Experimental results

- Cu (high-temperature value, from about a third of theta to theta, resistivity): Debye temperature (experimental) 320 K
- CaO (elastic, 300 K): Debye temperature (experimental) 671 K
- Se (fit at T near theta/2, calorimetric): Debye temperature (experimental) 150 K
- Y3Ga5O12 (Ia-3d, garnet, elastic): Debye temperature (experimental) 585 K
- Ti0.2Ta0.8S2 (from T^3 term, counting one atom per formula unit, calorimetric): Debye temperature (experimental) 161 K
- C (diamond, from T^3 law at one temperature, calorimetric, 205 K): Debye temperature (experimental) 1860 K
- Ni (from heat capacity near T = half theta, calorimetric): Debye temperature (experimental) 440 K
- Au (high-temperature value from specific heat, calorimetric): Debye temperature (experimental) 185 K